Experiments find that Sr0.5Ba0.5Nb2O6 (P4bm, tetragonal tungsten bronze, in the basal plane) has a refractive index of 2.3123. Experiments find that NaH2PO4(H2O) (at 589 nm, orthorhombic) has a refractive index of 1.4852.